Measured properties

| composition | resistivity [μΩ cm], experimental |
|---|---|
| W (printed as conductivity) | 5.59 |
| Pt (bulk value) | 10.5 |
| Au0.558Pd0.442 (polycrystal, 350 K) | 19.1 |
| Pt0.908Ru0.092 (composition converted from weight percent) | 31.5 |